Experimental results

formula & method & transition pressure [GPa] \\
\hline
KCl (high-pressure phase, back to low-pressure phase, on decompression, hydrostatic) & experiment & 1.69 \\
ZnS (sphalerite or wurtzite to halite structure, 298 K) & experiment & 16.2 \\
Si (Fd-3m, diamond cubic, to beta-tin structure (Si-II)) & experiment & 11.7 \\
AlAs (F-43m, zincblende, on pressure increase, to undetermined structure) & experiment & 12.3 \\
Ba (Im-3m, bcc, to hexagonal close-packed Ba II) & experiment & 5.5 \\
KCN (between modifications I and II, 353 K) & experiment & 0.4707 \\
AlAs (ZnS type, to NaCl or NiAs type (coordination 4 to 6)) & experiment & 7 \\
N (amorphous, η (amorphous nonmolecular), to cubic gauche cg-N, above 2000 K, approximate) & experiment & 110 \\
PbHfO3 (orthorhombic phase III, to phase IV of undetermined structure, approximate) & experiment & 45 \\
Si (Fd-3m, diamond, to beta-tin structure, 298 K) & experiment & 11.7 \\
Tb (hP4 (La type), to hR8 (Pr type), 298 K) & experiment & 30 \\
NaBrO3 (443 K) & experiment & 1.72 \\
ZnO (P63mc, wurtzite, to rock-salt structure, approximate, 298 K) & experiment & 10 \\
Te (α (α-Se type, hP3), to β, β-Te type (mP4)) & experiment & 4 \\
Mg0.6Fe0.4SiO3 (perovskite, to post-perovskite, NaCl pressure standard, laser-heated sample, 298 K) & experiment & 100 \\
GaAs (to metallic phase) & experiment & 17.2 \\
InSb (Immm, P3 (Immm), to intermediate phase of unknown structure, approximate, 298 K) & experiment & 17 \\
Sb2O3 (high-pressure phase of cubic Sb4O6, to amorphous, Ne medium) & experiment & 30 \\
Yb2O3 (Ia-3, C-type, to B-type monoclinic, onset on upstroke) & experiment & 13 \\
Rb6.15Si46 (Pm-3n, type I clathrate, to isostructural volume-collapsed phase) & experiment & 24 \\
Tm2O3 (Ia-3, C-type, to B-type monoclinic, on compression) & experiment & 7 \\
HgSe (F-43m, zincblende, to cinnabar) & experiment & 0.8 \\
GaSb (F-43m, zincblende, to GaSb-II (beta-tin type)) & experiment & 6.2 \\
ThS (Fm-3m, NaCl type, to CsCl type) & experiment & 20 \\